{"formula": "UGe2", "source": "measured", "saturation magnetisation [T]": 0.24}
{"formula": "Fe (industrial pure iron, 99.8% Fe)", "source": "measured", "saturation magnetisation [T]": 2.14}
{"formula": "Mg0.5Zn0.5Fe2O4 (ceramic)", "source": "measured", "saturation magnetisation [T]": 0.26}
{"formula": "Fe4N (film, γ', polycrystalline, 163 nm thick, 300 K)", "source": "measured", "saturation magnetisation [T]": 1.17}
{"formula": "Y3Al0.8Fe4.2O12 (garnet, 77 K)", "source": "measured", "saturation magnetisation [T]": 0.0866}
{"formula": "MgFe2O4 (293 K)", "source": "measured", "saturation magnetisation [T]": 0.151}
{"formula": "Fe0.798Al0.202 (slow-cooled to room temperature)", "source": "measured", "saturation magnetisation [T]": 1.45}
{"formula": "Mn1.11Al0.89 (τ, tetragonal, metastable phase, 72 wt% Mn)", "source": "measured", "saturation magnetisation [T]": 0.73}
{"formula": "NiMn0.02Fe1.8Al0.2O4 (polycrystal, corrected to X-ray density, 298 K)", "source": "measured", "saturation magnetisation [T]": 0.219}
{"formula": "MnBi (hexagonal)", "source": "measured", "saturation magnetisation [T]": 0.779}
{"formula": "Mn2Ga (I4/mmm, film, D0_22, on MgO (001), grown at 350 C, 300 K)", "source": "measured", "saturation magnetisation [T]": 0.591}
{"formula": "Co2MnGe (bulk)", "source": "measured", "saturation magnetisation [T]": 1.307}
{"formula": "Fe0.562Ni0.438 (saturation induction, 45 wt% Ni)", "source": "measured", "saturation magnetisation [T]": 1.6}
{"formula": "La2Fe14B (tetragonal R2Fe14B, 293 K)", "source": "measured", "saturation magnetisation [T]": 1.38}
{"formula": "Co72Fe18B10 (298 K)", "source": "measured", "saturation magnetisation [T]": 1.76}
{"formula": "YFeO3 (weak ferromagnet, canted sublattices, 300 K)", "source": "measured", "saturation magnetisation [T]": 0.011}
{"formula": "Fe3Al (13 wt% Al)", "source": "measured", "saturation magnetisation [T]": 1.4}
{"formula": "Y3Fe5O12 (Ia-3d, film, garnet, 23.4 nm thick, sputtered at 20 mTorr Ar, annealed)", "source": "measured", "saturation magnetisation [T]": 0.172}
{"formula": "Cu2MnIn (low temperature, T to 0 K)", "source": "measured", "saturation magnetisation [T]": 0.77}
{"formula": "CrO2 (film, 137.5 nm CVD film on TiO2, along c, 6 K)", "source": "measured", "saturation magnetisation [T]": 0.817}
{"formula": "Fe0.764Al0.236", "source": "measured", "saturation magnetisation [T]": 1.21}
{"formula": "Ni0.36Zn0.64Fe2O4 (ceramic, saturation induction, soft ferrite)", "source": "measured", "saturation magnetisation [T]": 0.29}
{"formula": "Ba4Ni1.4Co0.6Fe36O60 (film, U-type hexaferrite, PLD film on sapphire)", "source": "measured", "saturation magnetisation [T]": 0.36}
{"formula": "Co (P63/mmc, hcp, extrapolated to 0 K, 0 K)", "source": "measured", "saturation magnetisation [T]": 1.82}